Measured properties

According to lab measurements, Cr2O3 (trigonal) has a Néel temperature of 311 K.
According to lab measurements, UN has a Néel temperature of 50.1 K.
According to lab measurements, Cr0.8V0.2B2 has a Néel temperature of 16 K.
According to lab measurements, Cu3Yb(SeO3)2O2Cl (Pmmn, powder, francisite) has a Néel temperature of 34 K.